Researchers measured Mo (for Na, 1073 to 1373 K) and found that its diffusion prefactor D0 is 2.95e-09 cm²/s.
When Al (for Zr, 800 to 910 K) is measured, the diffusion prefactor D0 is 728 cm²/s.
When Te (for Te, along c, 573 to 673 K) is measured, the diffusion prefactor D0 is 130 cm²/s.
Researchers measured Cu (for Sb, 993 to 1288 K) and found that its diffusion prefactor D0 is 0.61 cm²/s.
Researchers measured Ge (for Si, 923 to 1173 K) and found that its diffusion prefactor D0 is 0.24 cm²/s.
Researchers measured CuZn (β, ordered, 45.65-48.1 at.% Zn, curved Arrhenius plot, linear approximation, for Zn, 653 to 723 K) and found that its diffusion prefactor D0 is 78000 cm²/s.
Researchers measured ZnO (chemical interdiffusion, annealed in Zn vapor, for Zn, 1053 to 1373 K) and found that its diffusion prefactor D0 is 0.015 cm²/s.
When Fe (polycrystal, for Cr, 1223 to 1473 K) is measured, the diffusion prefactor D0 is 1.16 cm²/s.
Researchers measured Nb (for N, 633 to 933 K) and found that its diffusion prefactor D0 is 0.098 cm²/s.
Researchers measured ZrO2 (film, from oxidation, for O, 573 to 663 K) and found that its diffusion prefactor D0 is 0.0009 cm²/s.
When Fe0.841Cr0.159 (for Cr) is measured, the diffusion prefactor D0 is 2 cm²/s.
When Al (Fm-3m, fcc, 0.50 at.% Si, for Si, 738 to 873 K) is measured, the diffusion prefactor D0 is 0.9 cm²/s.
When CdTe (Te saturated, for Te, 783 to 1053 K) is measured, the diffusion prefactor D0 is 0.00017 cm²/s.
When GaAs (for Ge, 1320 to 1410 K) is measured, the diffusion prefactor D0 is 7.5 cm²/s.
Researchers measured AgCl (for Sr, 528 to 671 K) and found that its diffusion prefactor D0 is 0.33 cm²/s.
When HfC (for C, 2573 to 3273 K) is measured, the diffusion prefactor D0 is 8.6 cm²/s.